Measured properties

## Al (chemical interdiffusion, 0-0.2 at% Cu, for Cu, 778 to 908 K)
Measured results
activation energy of diffusion: 130.5 kJ/mol

## Fe (γ, for C)
Measured results
activation energy of diffusion: 137.72 kJ/mol

## CaTiSiO5 (titanite, 3He, for He)
Measured results
activation energy of diffusion: 183.66 kJ/mol

## Cu2O (oxygen pressure 0.1 Torr, for O, 1323 to 1393 K)
Measured results
activation energy of diffusion: 165 kJ/mol